Measured properties

## Ag (298 K)
Experimental results
work function: 4.32 eV